Experiment gives ZrN a Seebeck coefficient of -4.78 μV/K.
Experiments find that La2.39Ca0.638Te4 (polycrystal, 1.4e+21 carriers per cm³, 298 K) has a Seebeck coefficient of -35.1 μV/K.
Experiment gives Ni60Zr40 (amorphous) a Seebeck coefficient of 2 μV/K.
Experiments find that SmB66 (Fm-3c, 2.7e+16 carriers per cm³, YB66 type, p-type, 300 K) has a Seebeck coefficient of 100 μV/K.
Experiments find that Nb (273 K) has a Seebeck coefficient of -0.5 μV/K.
Experiment gives InAs0.95P0.05 (polycrystal, n-type, carriers 5e16 to 5e17 per cm3, 1073 K) a Seebeck coefficient of -140 μV/K.
Experiments find that Ba0.06Yb0.09Co3.95Fe0.05Sb12 (Im-3, 3.6e+20 carriers per cm³, filled skutterudite, n-type, 298 K) has a Seebeck coefficient of -135.6 μV/K.
Experiments find that Gd (500 K) has a Seebeck coefficient of -0.5 μV/K.
Experiments find that VAl3 has a Seebeck coefficient of -5.5 μV/K.
Experiment gives Tm (1000 K) a Seebeck coefficient of 2.2 μV/K.
Experiment gives Os (older Pb reference scale, 80 K) a Seebeck coefficient of -2.2 μV/K.
Experiment gives Nd (500 K) a Seebeck coefficient of 0 μV/K.
Experiment gives Bi2S3 (Pnma, polycrystal, 2.6e+19 carriers per cm³, orthorhombic, n-type, doped with 0.5 wt% HfCl4; carrier density measured at room temperature, 673 K) a Seebeck coefficient of -225 μV/K.
Experiment gives Rh (573 K) a Seebeck coefficient of 0.3 μV/K.
Experiments find that Re (orientation average, 273 K) has a Seebeck coefficient of -5.03 μV/K.
Experiment gives Cu (673 K) a Seebeck coefficient of 3.85 μV/K.
Experiments find that Au has a Seebeck coefficient of 1.5 μV/K.
Experiments find that FeTe0.5Se0.5 (polycrystal, approximate, high-temperature end near 300 K, minor impurity phases) has a Seebeck coefficient of -2 μV/K.
Experiments find that Yb0.29Fe0.76Co3.24Sb12.5 (Im-3, 3.4e+19 carriers per cm³, filled skutterudite, p-type, 300 K) has a Seebeck coefficient of 71.1 μV/K.
Experiment gives Pb0.98K0.02Te0.70Se0.25S0.05 (4.3e+19 carriers per cm³, p-type, K-doped, 298 K) a Seebeck coefficient of 51.401 μV/K.
Experiment gives Re (1500 K) a Seebeck coefficient of 1.8 μV/K.
Experiment gives WSi2 a Seebeck coefficient of 9.6 μV/K.
Experiments find that Re (orientation average, 80 K) has a Seebeck coefficient of 0.08 μV/K.
Experiments find that SrTiO3 (Pm-3m, 9e+19 carriers per cm³, cubic perovskite, undoped, approximate carrier density, 300 K) has a Seebeck coefficient of -380 μV/K.